Measurements on CoSi (P213, cubic) yield a density of 6.6 g/cm³.

Measurements on Zn (given as specific gravity) yield a density of 7.2 g/cm³.

Measurements on Cu0.54Sc1.02Sn1.1S4 (cubic, calculated from X-ray cell) yield a density of 3.983 g/cm³.

Measurements on BeSO4 yield a density of 2.43 g/cm³.

Measurements on ZnFe(SO4)2(OH)(H2O)7 (zincobotryogen) yield a density of 2.3 g/cm³.

By experiment, one obtains for Na2Mg(SO4)2(H2O)5 (P21/c, konyaite, calculated from X-ray cell) a density of 2.097 g/cm³.

By experiment, one obtains for Nd (288 K) a density of 7.05 g/cm³.

By experiment, one obtains for Ta2C (P-3m1, Mo2C type) a density of 14.8 g/cm³.

By experiment, one obtains for Dy (given as specific gravity) a density of 8.54 g/cm³.

By experiment, one obtains for Ag2S (P21/c, α, monoclinic) a density of 7.234 g/cm³.

By experiment, one obtains for Ag (initial density of shock samples) a density of 10.49 g/cm³.

Measurements on HfP yield a density of 9.78 g/cm³.